- NaCl (470 K): thermal conductivity (experimental) 0.0418 W/(cm K)